Experimental results

Mn (300 K) | lab-measured | density 7.3 g/cm³
Cu5FeS4 (P-421c, bornite) | lab-measured | density 5.079 g/cm³
NiO (293 K) | lab-measured | density 6.66 g/cm³
Na2SO4(H2O)10 (given as specific gravity) | lab-measured | density 1.464 g/cm³
NaY(SO4)2 (P21/m, powder, monoclinic, X-ray density) | lab-measured | density 3.311 g/cm³
TiO2 (ceramic, true density) | lab-measured | density 4.24 g/cm³
FeMn(WO4)2 (wolframite, synthetic) | lab-measured | density 7.37 g/cm³
Pb4Sb6S13 (robinsonite, monoclinic) | lab-measured | density 5.743 g/cm³